Measured properties

When LiNbO3 (free, constant stress, along a) is measured, the static permittivity is 83.3.

When Ba0.3Sr0.7TiO3 (at 1 kHz) is measured, the static permittivity is 760.04.

When ZnAl1.9(Zn0.5Ti0.5)0.1O4 (ceramic, microwave frequency) is measured, the static permittivity is 9.1.

When Zr0.648Sn0.332TiO4 (ceramic, microwave frequency, La2O3 and NiO sintering additives) is measured, the static permittivity is 37.

When Al2O3 (film, atomic layer deposited, approximate value) is measured, the static permittivity is 9.1.

When (K0.49Na0.51)0.98Li0.02(Nb0.77Ta0.18Sb0.05)O3 (ceramic, BaZrO3-modified, eps33 at constant stress, poled) is measured, the static permittivity is 1210.

Researchers measured P (black phosphorus, E parallel y, extrapolated to zero frequency, along y, 300 K) and found that its static permittivity is 10.6.

When CuCl (cubic, at 5 kHz) is measured, the static permittivity is 8.

Researchers measured CdS (P63mc, wurtzite, constant stress, along a) and found that its static permittivity is 9.35.

When BeO (ceramic, technical insulator ceramic, not fully dense, 300 K) is measured, the static permittivity is 6.

Researchers measured ZnS (P63mc, wurtzite, unclamped, along c) and found that its static permittivity is 8.7.

When PbTa2O6 (at 10 kHz, along c, 298 K) is measured, the static permittivity is 150.